Reported measurements

formula & method & transverse speed of sound [km/s] \\
\hline
Pt (isotropic solid, 293 K) & experiment & 1.67 \\
Mg2SiO4 (isotropic average, from elastic constants, 1700 K) & experiment & 4.48 \\
Al2O3 (polycrystal, 194.65 K) & experiment & 6.4025 \\
Ce (293 K) & experiment & 1.415 \\
(Mg0.92Fe0.072)2SiO4 (olivine, Hill average of single-crystal constants, 298 K) & experiment & 4.887 \\
Ca & experiment & 2.49 \\
KF (Fm-3m, polycrystal, rock salt) & experiment & 2.55 \\
InP (F-43m, zincblende, along [111]) & experiment & 2.49 \\
CaMgSi2O6 (diopside, displacement along [-101], along [101]) & experiment & 4.45 \\
Al23O27N5 (Fd-3m, ceramic, spinel) & experiment & 5.91 \\
SrTiO3 (along [111], 293 K) & experiment & 4.703 \\
Pb (isotropic solid, 293 K) & experiment & 0.7 \\